Reported measurements

- K2BeF4 (α): melting point (measured) 791 °C
- N2 (solid, approximate): melting point (measured) -210 °C
- Ag2S (congruent): melting point (measured) 838 °C
- Mo (bcc): melting point (measured) 2630 °C